Values from experiment

Experiment gives Ge2Pt3 (oC20) a unit cell of b = 12.236 Å, c = 7.544 Å.

Experiment gives Ca9.8Sb0.2(PO4)6F2 (P63/m, apatite) a unit cell of a = 9.375 Å, c = 6.89 Å.

Experiments find that U (orthorhombic) has a unit cell of a = 2.85 Å, b = 5.86 Å, c = 4.95 Å.

Experiments find that ZnO (P63mc, wurtzite, 298 K) has a unit cell of a = 3.25 Å, c = 5.213 Å.

Experiments find that Ti0.53W0.47B2 (ceramic, composition by EDX, 298 K) has a unit cell of a = 3.035 Å, c = 3.192 Å.

Experiments find that Cu0.706Zn0.294 (polycrystal, 30 wt% Zn, after ECAP and 95% rolling) has a unit cell of a = 3.679 Å.

Experiment gives CaCO3 (vaterite) a unit cell of a = 7.15 Å, c = 16.94 Å.

Experiment gives ZrFe1.96Al0.04 (Fd-3m, C15 (MgCu2 type), 293 K) a unit cell of a = 7.087 Å.

Experiment gives Ar (Fm-3m, α, fcc, solid, below -189.35 C) a unit cell of a = 5.316 Å.

Experiments find that Na2Si2O5 (α, axes in setting P21nb) has a unit cell of a = 6.43 Å, b = 15.46 Å.

Experiments find that MnNb3S6 (P6322, powder, ordered 2s-NbS2 superstructure) has a unit cell of a = 5.782 Å, c = 12.629 Å.

Experiments find that Yb3O(OH)5Cl2 (Y3O(OH)5Cl2 type) has a unit cell of a = 13.09 Å.